Experimental results

[measured] C (diamond, indirect, 0 K): band gap = 5.48 eV
[measured] Cu2FeSnS4 (I-42m, film, stannite, polycrystalline, sprayed and sulfurized): band gap = 1.36 eV
[measured] GaAs (0 K value in temperature-dependence formula, 0 K): band gap = 1.52 eV
[measured] Cu2V2O7 (sonication-assisted sol-gel sample): band gap = 2.2 eV